Values from experiment

Task: give the experimental result for WS2 (monolayer, CVD-grown monolayer).
Answer: thermal conductivity 32 W/(m K)

Q: What thermal conductivity has been measured for Cu (pure, 273 K)?
A: 387 W/(m K).

Q: What thermal conductivity has been measured for SiO2 (amorphous, 266 to 373 K)?
A: 1.4 W/(m K).

Q: What thermal conductivity has been measured for NaCl (rock-salt, 83 K)?
A: 26.6 W/(m K).

Q: What thermal conductivity has been measured for Ge (173.2 K)?
A: 113 W/(m K).

Task: give the experimental result for Cu (commercial copper wire).
Answer: thermal conductivity 390 W/(m K)

Task: give the experimental result for PbTe (p- or n-type thermoelectric material, 450 K).
Answer: thermal conductivity 2.3 W/(m K)

Task: give the experimental result for Al2O3 (ruby, ruby, 0.05 wt% Cr, 673 K).
Answer: thermal conductivity 13 W/(m K)

Q: What thermal conductivity has been measured for V (298 K)?
A: 29 W/(m K).

Q: What thermal conductivity has been measured for Be (293 K)?
A: 190 W/(m K).

Q: What thermal conductivity has been measured for CaO (200 K)?
A: 45 W/(m K).

Q: What thermal conductivity has been measured for BeO (substrate material, 473 K)?
A: 150 W/(m K).

Q: What thermal conductivity has been measured for Al2O3 (ceramic, 3-7% porosity, 1273 K)?
A: 5.9 W/(m K).

Q: What thermal conductivity has been measured for Al2SiO4F2 (topaz, along a, 311 K)?
A: 18.7 W/(m K).

Task: give the experimental result for Si0.8Ge0.2P0.02 (polycrystal, 2.2e+20 carriers per cm³, n-type, nanostructured, hot pressed, 10-20 nm grains, 300 K).
Answer: thermal conductivity 2.5 W/(m K)

Task: give the experimental result for Al6Si2O13 (ceramic, mullite, 400 K).
Answer: thermal conductivity 5.2 W/(m K)

Q: What thermal conductivity has been measured for Pb0.5In0.5 (approximate value, 77 K)?
A: 9.1 W/(m K).

Task: give the experimental result for HgCl2 (polycrystal, orthorhombic, 298 K).
Answer: thermal conductivity 1 W/(m K)

Q: What thermal conductivity has been measured for Cu (200 K)?
A: 410 W/(m K).

Q: What thermal conductivity has been measured for Cd (along c, 298 K)?
A: 83.7 W/(m K).

Task: give the experimental result for Mg2Al4Si5O18 (ceramic, cordierite, density 2.3 g/cm3, not fully dense, 293 K).
Answer: thermal conductivity 3.22 W/(m K)

Task: give the experimental result for Si (523 K).
Answer: thermal conductivity 83 W/(m K)

Task: give the experimental result for Cu0.366Mn0.634 (332 K).
Answer: thermal conductivity 11.3 W/(m K)

Q: What thermal conductivity has been measured for ZrC (2273 K)?
A: 43.1 W/(m K).

Task: give the experimental result for TiC (1275 K).
Answer: thermal conductivity 38 W/(m K)

Task: give the experimental result for Zn (173 K).
Answer: thermal conductivity 115.14 W/(m K)

Q: What thermal conductivity has been measured for Al2O3 (ceramic, α, 99.8% pure, 0.2% porosity, 3 um grains)?
A: 29.4 W/(m K).

Task: give the experimental result for CaSO4 (anhydrite, along b, 298 K).
Answer: thermal conductivity 5.3 W/(m K)

Task: give the experimental result for B4C (ceramic, hot-pressed, 2-5% porosity, 373 K).
Answer: thermal conductivity 29 W/(m K)

Task: give the experimental result for Cd (along c, 150 K).
Answer: thermal conductivity 86 W/(m K)

Task: give the experimental result for Ru (cph, 273 to 373 K).
Answer: thermal conductivity 105 W/(m K)

Task: give the experimental result for BaCu2Te2 (α-BaCu2S2 type, without added Cu, 298 K).
Answer: thermal conductivity 0.9 W/(m K)